composition	zone-centre TO phonon (lab-measured) [cm⁻¹]
KI	101